## CdSe (P63mc, wurtzite, 300 K)
Measured results
heat capacity: 49.4 J/(mol K)

## NiSO4(H2O)6 (P41212, α, mean over the temperature range, 291 to 325 K)
Measured results
heat capacity: 343 J/(mol K)

## SrZrO3 (powder, 295.79 K)
Measured results
heat capacity: 103 J/(mol K)

## B (mean over temperature range, 273 to 373 K)
Measured results
heat capacity: 13.8 J/(mol K)

## Pr2O3 (298.15 K)
Measured results
heat capacity: 117.9 J/(mol K)

## Na2SO4(H2O)10
Measured results
heat capacity: 567.2 J/(mol K)

## Er (298.15 K)
Measured results
heat capacity: 28.11 J/(mol K)

## Ti (P63/mmc, hcp)
Measured results
heat capacity: 26 J/(mol K)

## Cu (ETP copper)
Measured results
heat capacity: 24.5 J/(mol K)

## Ni(NO3)2(H2O)6 (298 K)
Measured results
heat capacity: 402 J/(mol K)

## AlP (F-43m, zincblende, 298.15 K)
Measured results
heat capacity: 42 J/(mol K)

## Sn (white, mean over 0-100 °C, 273 to 373 K)
Measured results
heat capacity: 27.3 J/(mol K)